When CoSi is measured, the density is 6.6 g/cm³. Researchers measured BN (hexagonal, theoretical) and found that its density is 2.2 g/cm³. When Nb2C (α, orthorhombic, X-ray density) is measured, the density is 7.8 g/cm³. Researchers measured BaCeSn2Se6 (orthorhombic, calculated from X-ray cell) and found that its density is 6.1 g/cm³. Researchers measured K2(UO2)2(PO4)2(H2O)6 (meta-ankoleite) and found that its density is 3.5 g/cm³. When RbPbPS4 (X-ray density, below the 182-184 K transition, 153 K) is measured, the density is 4.1 g/cm³. Researchers measured FePO4(H2O)2 (monoclinic) and found that its density is 2.7 g/cm³. When MgSiO3 (enstatite, specific gravity) is measured, the density is 3.2 g/cm³. When HgS (red, sublimed) is measured, the density is 8.2 g/cm³. When Si (boron-doped) is measured, the density is 2.3 g/cm³. Researchers measured SiC (CVD material, 298 K) and found that its density is 3.2 g/cm³. When NH4NO3 (nitrammite) is measured, the density is 1.7 g/cm³. When Pb (approximate value) is measured, the density is 11 g/cm³. Researchers measured EuO (Fm-3m) and found that its density is 8.2 g/cm³. Researchers measured Bi2Mo3O12 (P21/c, α, monoclinic) and found that its density is 6 g/cm³. When Yb2(SO4)3(H2O)8 (specific gravity) is measured, the density is 3.3 g/cm³. Researchers measured SiAs and found that its density is 3.8 g/cm³. Researchers measured PbSiO3 (alamosite, monoclinic) and found that its density is 6.5 g/cm³. When ZrO2 (tetragonal, given as specific gravity; phase stable above 1010 C) is measured, the density is 6.1 g/cm³. Researchers measured Ni(OH)2 (P-3m1, β) and found that its density is 3.9 g/cm³. When Mn3O4 (hausmannite) is measured, the density is 4.8 g/cm³. When Th (fcc) is measured, the density is 12 g/cm³. Researchers measured Xe (fcc) and found that its density is 3.8 g/cm³. Researchers measured Pd0.895Ru0.105 and found that its density is 12 g/cm³. When Y3Al5O12 (ceramic, 1.1% Nd-doped, transparent ceramic) is measured, the density is 4.5 g/cm³. When Ti2O3 is measured, the density is 4.6 g/cm³. When I2 (given as specific gravity, 293 K) is measured, the density is 4.9 g/cm³. Researchers measured Tb(OH)3 and found that its density is 5.7 g/cm³. When U3O8 (orthorhombic, calculated from crystal structure) is measured, the density is 8.4 g/cm³. Researchers measured NpO2 and found that its density is 11 g/cm³. Researchers measured Pb3(PO4)2 (C2/c, low-temperature monoclinic) and found that its density is 7.4 g/cm³. When BaTb2S4 (Pnma, CaFe2O4 type) is measured, the density is 5.3 g/cm³.